Laboratory data

## KCu(CN)2 (P21/c, at 589 nm, monoclinic, least principal value)
Measured results
refractive index: 1.589

## Ca3Cr2(SiO4)3 (at 589 nm)
Measured results
refractive index: 1.852

## CaSiO3 (at 589 nm, least principal value)
Measured results
refractive index: 1.61

## Al(OH)3 (at 589 nm, gibbsite, single value)
Measured results
refractive index: 1.57

## NaNO2 (at 6000 nm, middle principal value)
Measured results
refractive index: 1.388

## CaB2Si2O8 (Pnma, at 589 nm, danburite, middle principal value)
Measured results
refractive index: 1.6332

## KAlSi3O8 (C2/m, at 589 nm, monoclinic feldspar (orthoclase), least principal value)
Measured results
refractive index: 1.5187

## Li4SiO4 (at 589 nm, pseudohexagonal, least principal value)
Measured results
refractive index: 1.602

## AlN (film, at 300 nm)
Measured results
refractive index: 2.08

## Na2SO4 (at 589 nm, thenardite, middle principal value)
Measured results
refractive index: 1.475

## Al2O3 (R-3c, at 300 nm, sapphire, in the basal plane)
Measured results
refractive index: 1.82

## MgF2 (visible)
Measured results
refractive index: 1.383